compound	Debye temperature (measured) [K]
Pt (high-temperature value, from about a third of theta to theta, resistivity)	240
KTaO3 (Pm-3m, cubic perovskite, elastic)	594
C (Fd-3m, diamond, effective value at T, natural type Ia, calorimetric, 1000 K)	1831
Ag (from specific heat near T = half the Debye temperature, calorimetric)	220
C (graphite)	1973
LiF (limit T to 0 K, calorimetric, 0 K)	737
Al (fcc, 0 K)	423
Ti50Be40Zr10 (amorphous)	425
Ag (characteristic temperature from resistivity, resistivity)	220
Hf (from specific heat at T near half the Debye temperature, calorimetric)	195
Al (from specific heat between 1/2 and 3/4 of the Debye temperature, calorimetric)	410
Sc	359
Al (from measurements near half the Debye temperature)	385
NaCl (extrapolated to 0 K, elastic, 0 K)	321.9
C (graphite, 298 K)	1550
Cr (from heat capacity at T near half the Debye temperature, calorimetric)	430
Li (resistivity corrected to constant density, from data between one third of the Debye temperature and the Debye temperature, resistivity)	440
HgTe	147
Li (approximate value)	360
P (white, 298 K)	576
KCl (limit at 0 K, elastic)	236.2
CdS (P63mc, wurtzite, elastic)	219.32
Fe2SiO4 (Pnma, olivine (α), mean over 350-700 K, from heat capacity, calorimetric, 350 to 700 K)	691
BAs (F-43m, zincblende)	800